Table 4. Band gap of some solids
Material	E_g (eV)
Y6Si2.5S14	2.4
Y₄S₃(Si₂O₇)	3.6